Measured properties

When CuMnO2 (C2/m, crednerite, calculated from cell) is measured, the density is 5.49 g/cm³.
Researchers measured MgI2 (calculated X-ray density) and found that its density is 4.496 g/cm³.
Researchers measured C (amorphous, film, diamond-like carbon, filtered arc, on WC or Si) and found that its density is 2.7 g/cm³.
Researchers measured Ba2YCu3O7 (orthorhombic, theoretical (crystallographic) density, oxygen deficiency y up to 0.2) and found that its density is 6.3 g/cm³.
When Lu2SiO5 (Ce-activated scintillator) is measured, the density is 7.4 g/cm³.
Researchers measured Al2O3 (rhombohedral, 293 K) and found that its density is 3.965 g/cm³.
Researchers measured SiO2 (cristobalite, specific gravity of mineral) and found that its density is 2.32 g/cm³.
When CaBe2(PO4)2 (P21/c, hurlbutite, measured specific gravity) is measured, the density is 2.877 g/cm³.
When BaSi2O5 (sanbornite) is measured, the density is 3.7 g/cm³.
When NaAlSi2O6 (clinopyroxene, 300 K) is measured, the density is 3.347 g/cm³.
Researchers measured WC (given as specific gravity) and found that its density is 15.6 g/cm³.
Researchers measured RbOH (orthorhombic, 298 K) and found that its density is 3.2 g/cm³.
When Fe (commercial purity, from specific gravity) is measured, the density is 7.86 g/cm³.
When Fe3(PO4)2(H2O)8 (vivianite, specific gravity of mineral) is measured, the density is 2.7 g/cm³.
When Zn5(OH)8Cl2(H2O) (simonkolleite) is measured, the density is 3.34 g/cm³.
Researchers measured SiB3 (orthorhombic) and found that its density is 2.52 g/cm³.